Experimental results

Measurements on CdSe (P63mc, at 3390 nm, wurtzite, r13, clamped) yield a Pockels coefficient of 1.8 pm/V.

Measurements on K1.2Li0.8Nb2O6 (at 633 nm, r13, unclamped) yield a Pockels coefficient of 9 pm/V.

By experiment, one obtains for ZnTe (F-43m, at 616 nm, zincblende, r41, unclamped) a Pockels coefficient of 4.27 pm/V.

By experiment, one obtains for Ba0.77Ca0.23TiO3 (at 514 nm, perovskite, r13 (printed as r113), 298 K) a Pockels coefficient of 36 pm/V.

Measurements on SiO2 (at 589 nm, quartz, r41 = -r52) yield a Pockels coefficient of 0.2 pm/V.

Measurements on CdTe (at 27950 nm, zincblende, r41, unclamped) yield a Pockels coefficient of 5 pm/V.

Measurements on Tl2Mn2(SO4)3 (langbeinite, r41, unclamped, 453 to 642 nm) yield a Pockels coefficient of 2.1 pm/V.

By experiment, one obtains for Ba4.23Na1.77Nb9.77Ti0.23O30 (effective r_c, from half-wave voltage, 298 K) a Pockels coefficient of 35.7 pm/V.

By experiment, one obtains for CdS (r33) a Pockels coefficient of -2.7 pm/V.

By experiment, one obtains for Ba5.37Na0.66Nb8.88Ti1.05O30 (tetragonal, r13, 298 K) a Pockels coefficient of 26 pm/V.

Measurements on LiNbO3 (at 1064 nm, r22) yield a Pockels coefficient of 5.61 pm/V.

By experiment, one obtains for KTa0.62Nb0.38O3 (at 546 nm, tetragonal perovskite, r33, unclamped, 295 K) a Pockels coefficient of 1400 pm/V.

Measurements on CuCl (at 10600 nm, zincblende, r41, unclamped) yield a Pockels coefficient of 3.2 pm/V.

Measurements on SiO2 (at 633 nm, α-quartz, r11 (r111), unclamped, about 10 kHz) yield a Pockels coefficient of 0.48 pm/V.

Measurements on Ba4.35Na1.65Nb9.65Ti0.35O30 (effective r_c, from half-wave voltage, 298 K) yield a Pockels coefficient of 36.3 pm/V.

By experiment, one obtains for ZnTe (at 569 nm, cubic (-43m), r41, unclamped) a Pockels coefficient of 4.5 pm/V.